Zn2SiO4 (willemite, 298.16 K) | measured | heat capacity 123 J/(mol K)
Co (mean over range, 273 to 373 K) | measured | heat capacity 25.3 J/(mol K)
Ni3B (298 K) | measured | heat capacity 89.6 J/(mol K)
U | measured | heat capacity 27.52 J/(mol K)
MnSO4 (298 K) | measured | heat capacity 100 J/(mol K)
MgSiO3 (low clinoenstatite, 298 K) | measured | heat capacity 81.8 J/(mol K)
Mo (298.15 K) | measured | heat capacity 23.78 J/(mol K)
AlB2 (P6/mmm, AlB2 type) | measured | heat capacity 43.64 J/(mol K)
SiO2 (α, 298 K) | measured | heat capacity 44.4 J/(mol K)
Sr0.48Ba0.52Nb2O6 (ceramic) | measured | heat capacity 158 J/(mol K)
Cu (polycrystal, commercial purity (ETP copper), 298 K) | measured | heat capacity 24.5 J/(mol K)
BiCl3 (298 K) | measured | heat capacity 108.75 J/(mol K)
Cr (273 K) | measured | heat capacity 22.71 J/(mol K)
Fe (298 K) | measured | heat capacity 25.23 J/(mol K)
Ge (273 K) | measured | heat capacity 22.4 J/(mol K)
NaOH (293 K) | measured | heat capacity 59.1 J/(mol K)
KNO3 (295.92 K) | measured | heat capacity 95.95 J/(mol K)
BaO (298 K) | measured | heat capacity 47 J/(mol K)
NaCl (polycrystal, press-forged) | measured | heat capacity 50 J/(mol K)
CaS (298 K) | measured | heat capacity 47.4 J/(mol K)
Si (grey, microcrystalline, 273 to 372 K) | measured | heat capacity 20.1 J/(mol K)
Mn3O4 (hausmannite, 298 K) | measured | heat capacity 139.66 J/(mol K)
GaAs (F-43m, zincblende, 300 K) | measured | heat capacity 50.6 J/(mol K)
Pt (mean over range, 273 to 373 K) | measured | heat capacity 26.4 J/(mol K)